Laboratory data

Al2Be3Si6O18 (at 589 nm, beryl, aquamarine) | measured | refractive index 1.57
NaCa2Al5Si5O20(H2O)6 (at 589 nm, thomsonite, natural, Yanai, slightly Ca-rich, least principal value) | measured | refractive index 1.51
Al (at 633 nm) | measured | refractive index 1.295
Ca3Cr2Si3O12 (at 589 nm, uvarovite (garnet), isotropic mineral) | measured | refractive index 1.87
Ca2SiO2(OH)3F (at 589 nm, bultfonteinite, least principal value) | measured | refractive index 1.587
RbAl(SO4)2(H2O)12 (at 718 nm, alum, relative to air, 280 to 294 K) | measured | refractive index 1.4523
MgAl2(SO4)4(H2O)22 (P2/m, at 589 nm, pickeringite, middle principal value) | measured | refractive index 1.48
Na2SiO3(H2O)6 (at 589 nm, α, greatest principal value) | measured | refractive index 1.495
CaCO3 (Pnma, at 480 nm, aragonite, least principal value, 291 K) | measured | refractive index 1.5351
K2FeCl5(H2O) (Pnma, at 589 nm, erythrosiderite, greatest principal value) | measured | refractive index 1.8
Si3N4 (amorphous, film, pyrolytic film deposited at 850 C, NH3/SiH4 = 100, measured N/Si 1.31) | measured | refractive index 2
SiO2 (at 546.1 nm, quartz, along c, 291 K) | measured | refractive index 1.5553